Laboratory data

[experimental] MgAl2O4 (Fd-3m, at 589 nm, spinel, mineral): refractive index = 1.7